| compound | Young's modulus [GPa], experimental |
|---|---|
| AlN (ceramic, 99.9% purity, zero open porosity) | 300 |
| Al (polycrystal, value given for Al and Al alloys, 298 K) | 72.5 |
| SiO2 (amorphous, glass fibre) | 68.9 |
| Ti (polycrystal, hcp) | 114.66 |
| Fe (whisker, nominal value) | 193 |
| Y2Si2O7 (P21/c, ceramic, γ) | 155 |
| Sn | 44.82 |
| Li | 11.7 |
| Nb (polycrystal, wire, tensile modulus) | 103 |
| Mo2B5 (hexagonal) | 670 |
| Zn (polycrystal, cold-rolled) | 90.3 |
| ZnO (ceramic, pore-free) | 123.5 |
| (ZrO2)0.9(Y2O3)0.1 (cubic, dynamic modulus, average, axis approximately [100], along [100], 298 K) | 335 |
| BeO (ceramic, typical value, bulk density 2.8-2.95 g/cm3) | 300 |
| Ca (fcc) | 21 |
| Fe0.938Si0.062 (Fe-3.2 wt% Si, along [100]) | 120 |
| Be (continuous filament) | 303 |
| SiO2 (amorphous, continuous silica fibre, tensile, along fibre axis) | 69 |
| B4C (whisker, along fibre axis) | 411.88 |
| W (maximum and minimum over directions equal, 298 K) | 384.6 |
| Cu (polycrystal, cold-rolled then recrystallized textured sheet, in sheet plane, along 90 deg to rolling direction) | 65.5 |
| SiO2 (amorphous, typical value) | 68.9 |
| Re (hexagonal, 298 K) | 462 |
| Al (along [100]) | 62.72 |